By experiment, one obtains for ZnS a Knoop hardness of 250 kgf/mm².

By experiment, one obtains for TiB2 (ceramic, hot-pressed) a Knoop hardness of 3300 kgf/mm².

Measurements on BaF2 yield a Knoop hardness of 65 kgf/mm².

By experiment, one obtains for NdB6 (cubic) a Knoop hardness of 2600 kgf/mm².

By experiment, one obtains for TaC (face centered cubic, 273 K) a Knoop hardness of 1600 kgf/mm².

Measurements on YVO4 (I41/amd, zircon, Nd-doped) yield a Knoop hardness of 480 kgf/mm².

By experiment, one obtains for ZnS (polycrystal) a Knoop hardness of 354 kgf/mm².

By experiment, one obtains for InP (zincblende, 300 K) a Knoop hardness of 535 kgf/mm².

By experiment, one obtains for C (cubic (diamond)) a Knoop hardness of 8500 kgf/mm².

By experiment, one obtains for Al2O3 (ceramic) a Knoop hardness of 2300 kgf/mm².

Measurements on Al (Fm-3m, (001) face, fcc, along [110]) yield a Knoop hardness of 14 kgf/mm².

Measurements on AlN (P63mc, wurtzite, 100 g load) yield a Knoop hardness of 1200 kgf/mm².

By experiment, one obtains for PbCl2 a Knoop hardness of 31 kgf/mm².

Measurements on TiB2 (HK0.1, 298 K) yield a Knoop hardness of 2600 kgf/mm².

Measurements on C (diamond, typical value) yield a Knoop hardness of 7580 kgf/mm².

Measurements on Cd (10 g load, mechanically polished) yield a Knoop hardness of 20 kgf/mm².